Values from experiment

## Al0.915Ag0.085 (chemical interdiffusion coefficient, for Ag, 773 to 868 K)
Lab-measured results
activation energy of diffusion: 159.1 kJ/mol

## LaNi5H6.5 (β, for H, 331 to 375 K)
Lab-measured results
activation energy of diffusion: 40 kJ/mol

## Ti (β, for Ti, 1173 to 1813 K)
Lab-measured results
activation energy of diffusion: 130.6 kJ/mol

## Al2O3 (R-3c, α, for Cr, 1473 to 1973 K)
Lab-measured results
activation energy of diffusion: 265 kJ/mol

## Y0.6Zr0.7O2.3 (Fm-3m, ceramic, cubic fluorite, sintered at 2200 C, for O)
Lab-measured results
activation energy of diffusion: 127 kJ/mol

## UO2 (for Xe, 1673 to 2473 K)
Lab-measured results
activation energy of diffusion: 579.13 kJ/mol

## Ag (for Ge, 943 to 1123 K)
Lab-measured results
activation energy of diffusion: 153 kJ/mol

## Fe (bcc, interstitial solute, for N)
Lab-measured results
activation energy of diffusion: 76.1 kJ/mol

## W (for W)
Lab-measured results
activation energy of diffusion: 520 kJ/mol

## Ti (alpha, for Al, in the basal plane, 1036 to 1140 K)
Lab-measured results
activation energy of diffusion: 329 kJ/mol

## Ti (Im-3m, β, for H, 923 to 1273 K)
Lab-measured results
activation energy of diffusion: 27.6 kJ/mol

## Fe (δ, for Fe, 1688 to 1783 K)
Lab-measured results
activation energy of diffusion: 238.6 kJ/mol

## U (gamma, for Cr, 1070 to 1310 K)
Lab-measured results
activation energy of diffusion: 103 kJ/mol

## Mo (for Cr, 1273 to 1423 K)
Lab-measured results
activation energy of diffusion: 342 kJ/mol

## Th (Fm-3m, α, fcc, for Th)
Lab-measured results
activation energy of diffusion: 327 kJ/mol

## Cu0.988In0.012 (polycrystal, for Cu, 1005 to 1145 K)
Lab-measured results
activation energy of diffusion: 200 kJ/mol

## CoO (for O, 1448 to 1833 K)
Lab-measured results
activation energy of diffusion: 397 kJ/mol

## Fe (Im-3m, bcc, fully ordered ferromagnetic state, for Fe)
Lab-measured results
activation energy of diffusion: 289.7 kJ/mol

## SiO2 (quartz, for K, 573 to 773 K)
Lab-measured results
activation energy of diffusion: 132.5 kJ/mol

## Ti (β, for C, 1223 to 1423 K)
Lab-measured results
activation energy of diffusion: 202.8 kJ/mol

## W (polycrystal, for C, 373 to 673 K)
Lab-measured results
activation energy of diffusion: 172 kJ/mol

## Na (Im-3m, bcc, for Na)
Lab-measured results
activation energy of diffusion: 43.8 kJ/mol

## Au (for Hg, 873 to 1300 K)
Lab-measured results
activation energy of diffusion: 156 kJ/mol

## KBr (for Br, 670 to 970 K)
Lab-measured results
activation energy of diffusion: 196 kJ/mol

## Ni (for Al, 914 to 1212 K)
Lab-measured results
activation energy of diffusion: 260 kJ/mol

## Ce (Im-3m, δ (bcc, A2), for Ce, 992 to 1044 K)
Lab-measured results
activation energy of diffusion: 90 kJ/mol

## Zr (α, for Nb, 1000 to 1100 K)
Lab-measured results
activation energy of diffusion: 260 kJ/mol

## Al (for Al, 515 to 770 K)
Lab-measured results
activation energy of diffusion: 123.5 kJ/mol

## Cu0.9Zn0.1 (α, chemical interdiffusion coefficient, for Zn, 973 to 1183 K)
Lab-measured results
activation energy of diffusion: 170.8 kJ/mol

## Ni3Al (for Ti)
Lab-measured results
activation energy of diffusion: 468 kJ/mol

## Fe93.2Co6.8 (polycrystal, bcc, for Co, 1153 to 1193 K)
Lab-measured results
activation energy of diffusion: 146.5 kJ/mol

## Er (for Er)
Lab-measured results
activation energy of diffusion: 302.4 kJ/mol